| Crystal | Gap (eV) |
|---|---|
| UPdSn | 0 |
| BiPdSe | 0 |
| Pm | 0 |
| Pr0.5Sr0.5MnO3 | 0.3 |